Measured properties

Experiments find that Fe (Im-3m, α, non-magnetic (paramagnetic) α-iron, for Cr) has a diffusion prefactor D0 of 8.5 cm²/s.
Experiment gives Si (intrinsic diffusion, for Sb) a diffusion prefactor D0 of 4.58 cm²/s.
Experiments find that Ag (for Au, 991 to 1198 K) has a diffusion prefactor D0 of 0.85 cm²/s.
Experiments find that Ge (vacancy-assisted, for Ge, 1073 K) has a diffusion prefactor D0 of 20 cm²/s.
Experiment gives Cu0.506Pt0.494 (for Pt, 1307 to 1560 K) a diffusion prefactor D0 of 0.066 cm²/s.
Experiments find that CaMgSi2O6 (diopside, oxygen fugacity 1e-7 to 1e-11 Pa, for Li, along perpendicular to [010]) has a diffusion prefactor D0 of 290 cm²/s.
Experiment gives TiO2 (P42/mnm, rutile, 3He, for He, in the basal plane) a diffusion prefactor D0 of 2.26e-06 cm²/s.
Experiment gives Cu (polycrystal, for V, 953 to 1343 K) a diffusion prefactor D0 of 2.48 cm²/s.